| Crystal | Band-gap energy (eV) |
|---|---|
| LiBaF3 | 9.8 |
| ZnF2 | 7.0 |